Experimental results

[experimental] AgCl (low-field, zero magnetic field, photoelectrons, impurity-limited, sample-dependent, drift, 4.2 K): electron mobility = 38000 cm²/(V s)
[experimental] PbSe (1e+20 carriers per cm³, face-centred cubic, n-type, 1% Sb-doped, Hall, 298 K): electron mobility = 173 cm²/(V s)
[experimental] InP (film, high-purity MOCVD epilayer, peak mobility versus temperature, 40 K): electron mobility = 400000 cm²/(V s)
[experimental] CdTe (highest value, zone-refined, 298 K): electron mobility = 1100 cm²/(V s)
[experimental] GaP0.15As0.85 (1.5e+17 carriers per cm³, epitaxial, n-type, Se, Te or Sn doped, 300 K): electron mobility = 4000 cm²/(V s)
[experimental] Ga2O3 (β, along b, Hall): electron mobility = 46 cm²/(V s)
[experimental] Ge (film, 6e+19 carriers per cm³, n-type, P-doped, epitaxial, optical Drude mobility): electron mobility = 249 cm²/(V s)
[experimental] Se (Se8 molecular crystal, along perpendicular to (100), drift, 300 K): electron mobility = 2 cm²/(V s)
[experimental] PbS (Fm-3m, rock-salt): electron mobility = 550 cm²/(V s)
[experimental] ZnO (film, 3.6e+19 carriers per cm³, F-doped, about 0.2 at.% F, ALD film on glass, Hall, 298 K): electron mobility = 43.66 cm²/(V s)
[experimental] LiNbO3 (reduced, oxygen-deficient, small-polaron hopping, carrier density from thermopower, drift, 500 K): electron mobility = 5e-05 cm²/(V s)
[experimental] InP (film, 5e+13 carriers per cm³, n-type, undoped epitaxial layer, MOCVD, Hall, 77 K): electron mobility = 297000 cm²/(V s)
[experimental] GaAs (Hall, 300 K): electron mobility = 8500 cm²/(V s)
[experimental] ZnO (film, 7.8e+19 carriers per cm³, F-doped, 3 at.% F in spray solution, hydrogen annealed): electron mobility = 14 cm²/(V s)
[experimental] WO3 (approximate, n-type): electron mobility = 12 cm²/(V s)
[experimental] GaAs (approximate value, 300 K): electron mobility = 8500 cm²/(V s)
[experimental] In2O3 (film, 6.2e+18 carriers per cm³, body-centred cubic, Zn-doped, 4 at.% Zn/In in solution, Hall): electron mobility = 0.64 cm²/(V s)
[experimental] Si (diamond, drift, 300 K): electron mobility = 1350 cm²/(V s)
[experimental] GaAs (undoped, semi-insulating, low boron (1e16 cm-3), vertical gradient freeze): electron mobility = 6500 cm²/(V s)
[experimental] Si (Fd-3m, diamond cubic, typical maximum observed value, 300 K): electron mobility = 1360 cm²/(V s)
[experimental] Ge (low doping, low field, 298 K): electron mobility = 3800 cm²/(V s)
[experimental] SiC (P63mc, 6H, N-doped, average over samples, Hall factor taken as 1, Hall, 298 K): electron mobility = 320 cm²/(V s)
[experimental] Te: electron mobility = 1700 cm²/(V s)
[experimental] CdS (film, In-doped (2 wt%), n = 1e20 to 1e21 per cm3): electron mobility = 20 cm²/(V s)